Reported measurements

According to lab measurements, MgSiO3 (at 589 nm, monoclinic, single value for anisotropic crystal) has a refractive index of 1.66.
In the laboratory, ZnS (at 360 nm, hexagonal, 6mm, in the basal plane) shows a refractive index of 2.705.